{"formula": "NaSH (Fm-3m, β (B1), above 360 K)", "source": "experimental", "unit cell": "a = 6.05 Å"}
{"formula": "Cr2VC2 (oC20)", "source": "experimental", "unit cell": "a = 2.87 Å, b = 9.3 Å, c = 6.99 Å"}
{"formula": "TiAs2 (TiAs2 type)", "source": "experimental", "unit cell": "c = 3.48 Å"}
{"formula": "Mn2GaC (P63/mmc)", "source": "experimental", "unit cell": "a = 2.9 Å, c = 12.55 Å"}
{"formula": "BaS (Fm-3m, rock salt, 298 K)", "source": "experimental", "unit cell": "a = 6.35 Å"}
{"formula": "Fe2P4O12 (Cu2P4O12 type cyclotetraphosphate)", "source": "experimental", "unit cell": "a = 11.95 Å, b = 8.36 Å, c = 9.93 Å"}
{"formula": "V3PC (filled Re3B type)", "source": "experimental", "unit cell": "a = 3.12 Å, b = 9.76 Å, c = 7.53 Å"}
{"formula": "CsPr(SO4)2 (monoclinic, B2 setting, unique axis c)", "source": "experimental", "unit cell": "a = 9.41 Å, b = 7.88 Å, c = 5.39 Å"}
{"formula": "AlN (F-43m, powder, zincblende (B3))", "source": "experimental", "unit cell": "a = 4.37 Å"}
{"formula": "Al2Mn3(SiO4)3 (spessartite)", "source": "experimental", "unit cell": "a = 11.6 Å"}
{"formula": "Mn3B7O12.65S0.85 (F-43c, powder, cubic boracite type)", "source": "experimental", "unit cell": "a = 12.27 Å"}
{"formula": "CrCl3 (R-3, rhombohedral, hexagonal axes, below 240 K transition)", "source": "experimental", "unit cell": "a = 5.94 Å, c = 17.33 Å"}
{"formula": "Bi2Sr2CaCu2O8 (O2 annealed, oxygen content 8+δ)", "source": "experimental", "unit cell": "a = 5.41 Å, b = 5.41 Å, c = 30.81 Å"}
{"formula": "HoCrO3 (orthorhombic)", "source": "experimental", "unit cell": "b = 5.52 Å"}
{"formula": "K3Ir(NO2)6 (Fm-3m, cubic)", "source": "experimental", "unit cell": "a = 10.57 Å"}
{"formula": "Ti2N (tetragonal)", "source": "experimental", "unit cell": "a = 4.95 Å, c = 3.03 Å"}